Experiments find that FePO4(H2O)2 (at 589 nm, metastrengite (phosphosiderite), middle principal value) has a refractive index of 1.725. Experiment gives Pb2SnO4 (at 589 nm, lead-tin yellow type I) a refractive index of 2.29. Experiments find that Al5(OH)13(CO3)(H2O)5 (at 589 nm, scarbroite, triclinic) has a refractive index of 1.509. Experiments find that TiO2 (I41/amd, at 500 nm, anatase) has a refractive index of 2.5. Experiment gives Al2SiO5 (at 589 nm, kyanite, middle principal value) a refractive index of 1.726. Experiment gives Au (film, at 582 nm) a refractive index of 0.29. Experiments find that Mn (at 579 nm) has a refractive index of 2.49. Experiment gives LiTaO3 (R3c, at 633 nm, near-stoichiometric, in the basal plane) a refractive index of 2.177. Experiments find that K2ZrSi3O9 (P63/m, at 589 nm, wadeite, along c) has a refractive index of 1.653. Experiment gives C0.773H0.227 (amorphous, film, at 550 nm, ta-C:H, ion beam deposited from C6H6 at 2 kV) a refractive index of 2.25. Experiment gives SiO2 (amorphous, at 589.3 nm, fused quartz, relative to air, 298 K) a refractive index of 1.4585. Experiments find that Na0.2Ca0.8Al1.8Si2.2O8 (P-1, at 589 nm, bytownite, middle principal value) has a refractive index of 1.57. Experiment gives Ta2O5 (film, nominal value for optical coatings) a refractive index of 2.1. Experiments find that PbMoO4 (at 633 nm, along c) has a refractive index of 2.25. Experiments find that SrTiO3 has a refractive index of 2.3. Experiment gives Si (amorphous, at 193 nm) a refractive index of 1.13.